Al2SiO5 (at 589 nm, kyanite) by measurement -> refractive index 1.72
MgF2 (at 706.525 nm, along c, 294 K) by measurement -> refractive index 1.3877
Ca(ClO)2 (at 589 nm, along c) by measurement -> refractive index 1.69
CsCr(SO4)2(H2O)12 (at 718 nm, alum, relative to air, 279 to 285 K) by measurement -> refractive index 1.4763
KNbO3 (amorphous, barrier layer amorphised by He ion implantation) by measurement -> refractive index 2.119
CaSiO3 (at 589 nm, wollastonite) by measurement -> refractive index 1.6
KIO4 (at 589 nm, in the basal plane, 298 K) by measurement -> refractive index 1.6205
CaF2 (Fm-3m, at 589.47 nm, fluorite, relative to vacuum, 291 K) by measurement -> refractive index 1.4342